formula, source, hyperfine field [kOe]
"Cr0.2Co0.3Zn0.5Fe2O4 (Fd-3m, spinel, tetrahedral A site, for Fe, 298 K)", measured, 512.36